Measured properties

By experiment, one obtains for MgO (Fm-3m, periclase, 293 to 1773 K) a linear thermal expansion coefficient of 15 10⁻⁶/K.